Values from experiment

compound, source, hole mobility [cm²/(V s)]
"GaN (film, 2e+16 carriers per cm³, p-type after low-energy electron-beam irradiation, 293 K)", experimental, 8
"SiC (P63mc, 6H, 300 K)", experimental, 40
"InP (F-43m, zinc blende, intrinsic or lightly doped, 300 K)", experimental, 150
"GaAs (film, 3.6e+14 carriers per cm³, p-type, undoped epitaxial layer, 293 K)", experimental, 420
"Mg3Sb2 (hexagonal, 300 K)", experimental, 82
"ZnSe (1e+10 carriers per cm³, Cu-doped, average over range, Hall, 473 to 673 K)", experimental, 11
PbS (300 K), experimental, 500
"C (Fd-3m, diamond, natural type IIb, p-type, Hall, 293 K)", experimental, 1550
"Ge (light holes, 300 K)", experimental, 14000
"Ba8.01Ga15.89Zn0.006Sn30.10 (I-43m, type-VIII clathrate, p-type, Ga flux, Hall, 300 K)", experimental, 3.6
"LaSe2 (film, 1.2e+19 carriers per cm³, p-type, selenized at 800 C, on sapphire, Hall)", experimental, 1.95
"ZnCr2Se4 (Fd-3m, 1.2e+19 carriers per cm³, spinel, doped with 0.24 at% Cu, not annealed, Hall, 298 K)", experimental, 2
Bi2Te3 (298 K), experimental, 440
"SnS (approximate, in the basal plane, 298 K)", experimental, 90
Ga0.47In0.53As, experimental, 180
"CdS (P63mc, wurtzite, 300 K)", experimental, 50
"GaS (P63/mmc, hexagonal)", experimental, 80
"PbTe (maximum value, Hall, 300 K)", experimental, 840
"Cu2SnS3 (F-43m, film, 3.1e+19 carriers per cm³, cubic, p-type)", experimental, 11
"GaAs0.07Sb0.93 (polycrystal, 1e+17 carriers per cm³, melt grown, 300 K)", experimental, 400
Mg2Si (298 K), experimental, 70
Zn3As2 (298 K), experimental, 10
"RhSb3 (3.5e+18 carriers per cm³, skutterudite, 298 K)", experimental, 8000
"CdTe (pure material, 300 K)", experimental, 100